Laboratory data

In the laboratory, Ce (polycrystal, as cast, 298 K) shows a Vickers hardness of 0.37 GPa. According to lab measurements, SiC (ceramic, hot pressed 2000 C with 0.83 wt% Al additive, mostly 6H) has a Vickers hardness of 23 GPa. In the laboratory, SiC (ceramic, approximate, fine-grained engineering ceramic) shows a Vickers hardness of 28 GPa. In the laboratory, TiN (ceramic, nanocrystalline, grain size 50 nm, ~100% dense) shows a Vickers hardness of 25 GPa. According to lab measurements, Al5FeSi (β, monoclinic) has a Vickers hardness of 5.8 GPa. In the laboratory, Al (polycrystal, Meyer hardness (projected area), 99.98% purity) shows a Vickers hardness of 0.17 GPa. According to lab measurements, La (as cast, 293 K) has a Vickers hardness of 0.49 GPa. In the laboratory, Zr0.949Y0.051O1.974 (ceramic, tetragonal, 4.7 wt% yttria, 99% dense, 1 kg load, 15 s, 293 K) shows a Vickers hardness of 13 GPa. In the laboratory, Cr2AlC (polycrystal, 211 MAX phase, 50 N load, 20 um grains) shows a Vickers hardness of 3.5 GPa. According to lab measurements, Al20Li20Mg10Sc20Ti30 (polycrystal, hcp, compacted milled powder, annealed at 500 C for 1 h, 26 nm grains, 50 g load) has a Vickers hardness of 4.9 GPa. In the laboratory, SiC (ceramic, hot pressed with 2.5 wt% AlN, mostly 6H with 4H, 1 kgf load) shows a Vickers hardness of 22 GPa. In the laboratory, Si3N4 (ceramic, spark plasma sintered at 1650 °C) shows a Vickers hardness of 18 GPa. According to lab measurements, SiC (ceramic, sintered, 1 kg load, 773 K) has a Vickers hardness of 17 GPa. According to lab measurements, WC (hexagonal, approximate, microhardness, 1273 K) has a Vickers hardness of 12 GPa. In the laboratory, (ZrO2)0.97(Y2O3)0.03 (ceramic, tetragonal, 99.9% dense, grain size 0.95 um, traces of cubic phase) shows a Vickers hardness of 12 GPa. According to lab measurements, AlN (ceramic, hot-pressed) has a Vickers hardness of 12 GPa. According to lab measurements, Al2O3 (ceramic, 9.8 N load, 99% dense, grain size 1.2 um, 298 K) has a Vickers hardness of 18 GPa. According to lab measurements, Fe (bcc, Meyer hardness, 1.08 HV, load about 2 N) has a Vickers hardness of 1.5 GPa. According to lab measurements, C (amorphous, sp3 amorphous carbon, bulk, synthesised at high pressure) has a Vickers hardness of 102 GPa. In the laboratory, Ti2GeC (polycrystal, 211 MAX phase, 10 N load, fine-grained) shows a Vickers hardness of 5.5 GPa. In the laboratory, ZrB2 (ceramic, 98% dense, 298 K) shows a Vickers hardness of 14 GPa. According to lab measurements, AlN (ceramic) has a Vickers hardness of 11 GPa. In the laboratory, CrB2 (P6/mmm, C32, 50 g load) shows a Vickers hardness of 18 GPa. In the laboratory, Cr2AlC (polycrystal, 211 MAX phase, 10 N load, 5 um grains) shows a Vickers hardness of 5.2 GPa. According to lab measurements, ZrO2 (monoclinic, undoped, approximate, plateau above 5 N load) has a Vickers hardness of 6.6 GPa. According to lab measurements, HfC (Fm-3m, B1 (NaCl), MC_x) has a Vickers hardness of 26 GPa. In the laboratory, SiB6 shows a Vickers hardness of 23 GPa. According to lab measurements, TaC0.85 (Fm-3m, B1 (NaCl), prepared by hot pressing, 300 K) has a Vickers hardness of 29 GPa. According to lab measurements, Mo0.976Si0.018Ti0.006 (Im-3m, bcc, 298 K) has a Vickers hardness of 7.8 GPa. In the laboratory, C (diamond, CVD diamond) shows a Vickers hardness of 98 GPa. According to lab measurements, KH2PO4 (tetragonal, second-harmonic (doubler) cut plane, 0.1 N load, indenter diagonal 120 deg from [110], hardest direction, 298 K) has a Vickers hardness of 1.5 GPa. In the laboratory, SiC (ceramic, 293 K) shows a Vickers hardness of 26 GPa.